Values from experiment

formula & method & cohesive energy [kJ/mol] \\
\hline
Ga (standard enthalpy of vaporization to monatomic gas at 298 K, 298 K) & experiment & 272 \\
Rh (heat of sublimation at 25 C, 298 K) & experiment & 556 \\
Cr (sublimation enthalpy at 298.15 K, 298 K) & experiment & 397 \\
Al (heat of atomization) & experiment & 326 \\